In the laboratory, KNbO3 (orthorhombic, 298 K) shows a unit cell of a = 5.697 Å, b = 3.971 Å, c = 5.722 Å. According to lab measurements, K6Mo5O10(O2)8(H2O)5 (P21/n setting, 298 K) has a unit cell of a = 15.364 Å, b = 12.784 Å, c = 13.97 Å. According to lab measurements, BaPr2S4 (I-43d, Th3P4 type) has a unit cell of a = 8.817 Å. In the laboratory, (NH4)2CrF5(H2O)6 shows a unit cell of a = 11.997 Å, b = 6.928 Å, c = 13.574 Å. In the laboratory, Bi2CaNaNb3O12 (Aurivillius n=3) shows a unit cell of a = 5.484 Å, b = 5.458 Å, c = 32.731 Å. According to lab measurements, Pb5SO8 (monoclinic) has a unit cell of a = 7.282 Å. According to lab measurements, Nd0.5Eu0.5Ba2Cu3O6.76 (powder, 293 K) has a unit cell of a = 3.864 Å, b = 3.91 Å, c = 11.757 Å. In the laboratory, Al2(WO4)3 (powder, orthorhombic Sc2(WO4)3 type, 298 K) shows a unit cell of a = 9.134 Å, b = 12.575 Å, c = 9.05 Å. According to lab measurements, H4Si4O10(H2O)0.5 (P4/ncc, tetragonal) has a unit cell of a = 7.64 Å, c = 15.1 Å. In the laboratory, FeCl2 (R-3m, lawrencite) shows a unit cell of a = 3.578 Å, c = 17.52 Å. In the laboratory, Al2O3 (γ, cubic defect spinel) shows a unit cell of a = 7.9 Å. According to lab measurements, Zr(Al0.25Fe0.75)2 (P63/mmc, C14) has a unit cell of a = 5.063 Å, c = 8.252 Å.